Laboratory data

Q: What density has been measured for ZnS (sphalerite, approximate specific gravity)?
A: 4 g/cm³.

Task: give the experimental result for KCuCl3.
Answer: density 2.86 g/cm³

Task: give the experimental result for TaCl5.
Answer: density 3.76 g/cm³

Q: What density has been measured for Fe (polycrystal, electrolytic iron, vacuum melted, annealed; printed as specific gravity)?
A: 7.883 g/cm³.